Laboratory data

compound, source, band gap [eV]
"Hg0.1Cd0.9Te (film, electrodeposited)", experimental, 1.3
"PbSe (direct, near 0 K, 0 K)", experimental, 0.15
AlAs (approximate), experimental, 2.16
Ga0.935Al0.065Sb (direct), experimental, 0.82
SiC (4H), experimental, 3.27
"C60 (film, fullerene C60, transport gap, HOMO-LUMO edges, neat film, photoemission and inverse photoemission)", experimental, 2.3
"SiC (P63mc, 4H, exciton energy gap, 4.2 K)", experimental, 3.27
Ag2O (p-type), experimental, 1.46
CdSe (direct), experimental, 1.71
"Si (high purity, 298 K)", experimental, 1.12
"AlSb (F-43m, sphalerite, indirect, 4 K)", experimental, 1.69
Bi2Te3 (tellurobismuthite), experimental, 0.15
CuNb3O8 (300 K), experimental, 1.3
AgGaS2, experimental, 2.73
Al0.32Ga0.68As, experimental, 1.82
"Fe2O3 (α, approximate, n-type)", experimental, 2.1